- ZnS (polycrystal, CVD, treated at high temperature and pressure): linear thermal expansion coefficient (measured) 6.5 10⁻⁶/K
- BeO (ceramic, mean, 273 to 1273 K): linear thermal expansion coefficient (measured) 9 10⁻⁶/K
- Y2W3O12 (powder, orthorhombic, along b, 293 to 1073 K): linear thermal expansion coefficient (measured) -3.06 10⁻⁶/K
- Tb (600 K): linear thermal expansion coefficient (measured) 9.9 10⁻⁶/K
- ThC2 (298 K): linear thermal expansion coefficient (measured) 8.5 10⁻⁶/K
- ZrO2 (ceramic, substantially pure body, 298 to 1273 K): linear thermal expansion coefficient (measured) 7.98 10⁻⁶/K
- BaZr0.2Ce0.6Y0.2O3 (perovskite, oxygen-deficient (O3-delta), in air, 873 to 1173 K): linear thermal expansion coefficient (measured) 11.3 10⁻⁶/K
- (ZrO2)0.97(Y2O3)0.03 (P42/nmc, tetragonal, along a, 298 to 1073 K): linear thermal expansion coefficient (measured) 10.06 10⁻⁶/K